Band gap
- CaAu5: 0 eV
- dicalcium plumbide: 0.46 eV
- CaPd2As2: 0 eV
- CaSiN2 (orthorhombic): 4.16 eV